Laboratory data

| compound | hyperfine field [T], experimental |
|---|---|
| Dy2Co7B3 (Co 6i1 site, first of two signals, for Co, 4.2 K) | 8.63 |
| Yb5Fe2B6 (Fe3 on R 6c site, for Fe, 80 K) | 2.8 |
| GdFe10.5V1.5 (I4/mmm, ThMn12 type, average over Fe sites, for Fe, 4.2 K) | 25.9 |
| Fe2O3 (R-3c, hematite, hematite component in archaeological furnace lump, possibly impure, for Fe, 298 K) | 50.3 |
| Fe2.983O4 (powder, magnetite, octahedral Fe2.5+ site, cation-deficient, for Fe, 673 K) | 31.5 |
| MgFe2O4 (spinel, tetrahedral site, formed in olivine heated 1 h at 1200 °C, for Fe, 298 K) | 47 |
| Fe0.513Co0.487 (powder, average field, ball-milled nanocrystalline, 50 wt% Co, for Fe, 300 K) | 35 |
| Dy3Fe27.4Cr1.6 (Fe site type 3, for Fe, 4.2 K) | 24.4 |
| Fe (bcc, for Fe) | 33.5 |
| Fe0.9Mn0.1PO4 (η (heterosite-like), refit of digitized published spectrum, for Fe, 4.2 K) | 50.15 |
| Y3Fe5O12 (Ia-3d, polycrystal, garnet, octahedral a site, for Fe, 300 K) | 48.5 |
| CuFe2O4 (Fd-3m, ceramic, cubic inverse spinel, quenched, A and B sites unresolved, zero applied field, for Fe, 298 K) | 47.5 |
| Au0.95Mn0.05 (solid solution, Au site with one Mn nearest neighbour, for Au) | 34.4 |
| Sm3Fe5O12 (Ia-3d, garnet, tetrahedral d site, second orientation (intensity 4 of 4:2:4), for Fe, 295 K) | 40.6 |
| BaFe12O19 (polycrystal, M-type hexaferrite, 2b site, for Fe, 298 K) | 40 |
| Fe (Im-3m, α, bcc, for Fe) | 33.3 |
| BaFe12O19 (hexaferrite, 2a site, for Fe, 80 K) | 51.8 |
| CoFe2O4 (Fd-3m, spinel, B site with 1 Co nearest A neighbour, quenched sample, for Fe, 298 K) | 49.9 |
| Co (Sn-119 impurity in Co host, for Sn, 100 K) | 2.1 |
| Cu0.6Zn0.4Fe2O4 (spinel, B-site, for Fe, 298 K) | 44 |
| Fe (at dilute substitutional implanted 181Hf (181Ta) impurity, not at Fe nuclei; magnitude only, for Ta) | 60.8 |
| Cu0.5Co0.5Fe2O4 (Fd-3m, powder, spinel, A site, for Fe, 298 K) | 48.67 |
| Ni (Fe-57 impurity in Ni host, for Fe, 298 K) | 28 |
| Fe0.33NbS2 (for Fe) | 5 |
| Ni (at dilute implanted Dy impurity, second component, extrapolated to 0 K, for Dy) | 464 |
| Fe4N (Pm-3m, powder, γ' perovskite-type, FeII site, for Fe, 4.2 K) | 23.5 |
| Fe3Si (DO3, ordered phase, higher-field sextet, for Fe) | 31 |
| Fe3O4 (site with isomer shift 0.30 mm/s, for Fe) | 49.2 |
| FeOOH (Pnma, goethite, saturation value extrapolated to 0 K, for Fe, 0 K) | 50.7 |
| Fe80Al20 (Im-3m, powder, bcc, disordered, mean of field distribution, mechanically alloyed, for Fe, 298 K) | 28 |
| Fe2.91Sn0.09O4 (powder, spinel, octahedral B0 site, 55 nm particles, for Fe, 78 K) | 50.4 |
| Sr0.7Nd0.3Fe10.7Co0.3O19 (P63/mmc, powder, magnetoplumbite, 4f1 site, nominal Fe-deficient composition, for Fe, 298 K) | 48.9 |